When YbCoO3 (powder, fit below 375 K) is measured, the Curie-Weiss temperature is -77 K.

When La0.7Sr1.3CoO4 (powder, K2NiF4 type, Curie-Weiss fit above 600 K) is measured, the Curie-Weiss temperature is -100 K.

Researchers measured TbAl2 (Fd-3m, C15) and found that its Curie-Weiss temperature is 108 K.

When Mn3Al2Ge3O12 (Ia-3d) is measured, the Curie-Weiss temperature is -28 K.